Experimental results

formula	unit cell (measured)
PbIn6Te10 (rhombohedral)	a = 14.96 Å
TlCl (Pm-3m, CsCl type (B2))	a = 3.84 Å
PbIn6Te10 (rhombohedral)	a = 14.97 Å
KLaF4 (Fm-3m, α, cubic)	a = 5.93 Å
Ca(NH3)6I2 (Fm-3m, K2PtCl6 type (J1_1))	a = 11.26 Å
NdAu2Si2 (I4/mmm, powder, ThCr2Si2 type)	c = 10.17 Å
Dy0.7B12.33Si3 (R-3m, nominal formula; later refined as containing carbon)	a = 10.08 Å, c = 16.47 Å
Cu2SiS3 (high-temperature, 298 K)	a = 3.68 Å, c = 6 Å
KNO2 (monoclinic)	c = 7.31 Å
SnCl4(S8O)2	a = 8.21 Å, b = 13.32 Å, c = 20.72 Å
Bi2Sr2CaCu2O8 (film, c-axis oriented MBE film, oxygen content not determined)	c = 30.9 Å
KSH (Fm-3m, β (rock salt), above 440 K)	a = 6.61 Å
ZrTe3 (ZrSe3 type)	a = 5.89 Å, b = 3.93 Å, c = 10.1 Å
Pu3Co (orthorhombic)	a = 3.47 Å, b = 10.94 Å, c = 9.2 Å
Fe2TiO4 (Fd-3m, ceramic, cubic spinel, as sintered, small oxygen excess)	a = 8.54 Å
LiSH (I-4, tetragonal, LiNH2 type)	a = 5.55 Å, c = 12.34 Å
NaFeF4 (monoclinic, 298 K)	a = 7.92 Å, b = 5.35 Å, c = 7.54 Å
Bi1.89GaSbO6.84 (cubic)	a = 10.38 Å
GaSb (F-43m, sphalerite, whisker)	a = 6.08 Å
LuNi3.1Ga1.9 (P6/mmm, HoNi2.6Ga2.4 type)	a = 8.66 Å, c = 4.09 Å
ZrO2 (cubic)	a = 5.1 Å
NdCr2B6 (298 K)	a = 6.6 Å, b = 8.32 Å, c = 3.11 Å
Tl2SnS4 (orthorhombic)	a = 11.41 Å, b = 4.13 Å, c = 14.75 Å
Ca(OH)Cl (P63mc, Cd(OH)Cl type (C27))	a = 3.86 Å, c = 9.9 Å